Values from experiment

Ni (fcc, for H, 670 to 1270 K) | measured | activation energy of diffusion 0.409 eV
Al (fcc, self-diffusion, for Al) | measured | activation energy of diffusion 1.3981 eV